Values from experiment

SiO2 (quartz, constant strain (clamped), along c) by measurement -> static permittivity 4.63
CaSO4 (anhydrite) by measurement -> static permittivity 6.6
BaTiO3 (tetragonal, 4mm, along c) by measurement -> static permittivity 135
YbMnO3 (hexagonal, small-signal, approximate, along c, 298 K) by measurement -> static permittivity 20
K0.5Na0.5NbO3 (ceramic, hot-pressed) by measurement -> static permittivity 420
Ba2La3Ti3TaO15 (ceramic, microwave frequency) by measurement -> static permittivity 45
Ag2Mo2O7 (ceramic, microwave, sintered at 460 C) by measurement -> static permittivity 13.3
Bi3.99Ti2.98V0.02O12 (ceramic, at 1 MHz, 298 K) by measurement -> static permittivity 138
Ba4Nd1.33Eu8Ti18O54 (ceramic, at microwave frequency) by measurement -> static permittivity 76.6
HfO2 (film, spray-pyrolysed sol-gel film) by measurement -> static permittivity 18.5
((K0.5Na0.5)0.98Ag0.02(Nb0.96Sb0.04)O3)0.97((Bi0.5Na0.5)ZrO3)0.03 (ceramic, 001-textured, F001 98%) by measurement -> static permittivity 1475
KNbO3 (orthorhombic, clamped, along z, 298 K) by measurement -> static permittivity 24